Reported measurements

- TiC (Fm-3m, NaCl structure, maximum over indenter orientations and crystal faces): Knoop hardness (experimental) 28 GPa
- LaB6 ((001) face, load 5 N, melt-grown, 298 K): Knoop hardness (experimental) 18 GPa
- NbSi2 (hexagonal): Knoop hardness (experimental) 7.8 GPa
- CaCO3 (R-3c, calcite): Knoop hardness (experimental) 1.3 GPa
- Al2O3 (ceramic, load 9.81 N, 99.5% pure, sintered): Knoop hardness (experimental) 14 GPa
- SiC (typical value for abrasive): Knoop hardness (experimental) 24 GPa
- SiC (ceramic, 6H, hot-pressed SiC-N grade, minor sintering additives, about 0.6 wt% O, 298 K): Knoop hardness (experimental) 20 GPa
- BN (cubic, 1 kg load): Knoop hardness (experimental) 45 GPa
- ZrO2 ((100) face, monoclinic, load above 1 N, along [010]): Knoop hardness (experimental) 5.8 GPa
- BaTiO3 (polycrystal, poled, long indent axis normal to poling direction, load 0.25-1 N, grain size about 60 um): Knoop hardness (experimental) 4.4 GPa
- HfC (Fm-3m, NaCl type, load 0.1 kgf): Knoop hardness (experimental) 23 GPa